Values from experiment

SiO2 (P3121, α-quartz, mechanically free, in the basal plane) was studied experimentally, and its static permittivity equals 4.6.

As measured, SiC (ceramic, at 2.8 GHz, loss factor 0.77, 298 K) is found to have a static permittivity of 11.

As measured, Ba5.1Sm8.6Ti18O54 (ceramic, microwave frequency) is found to have a static permittivity of 86.

As measured, Ba4Nd1.33Eu8Ti18O54 (ceramic, at microwave frequency) is found to have a static permittivity of 77.

As measured, SrSO4 (celestine, field along vibration direction of middle refractive index, middle principal value) is found to have a static permittivity of 18.

As measured, KCl (at 1 MHz, 300 K) is found to have a static permittivity of 4.6.

As measured, BaF2 (500 Hz to 100 GHz, 292 K) is found to have a static permittivity of 7.3.

As measured, CaTiO3 (ceramic, at 1.5 GHz) is found to have a static permittivity of 162.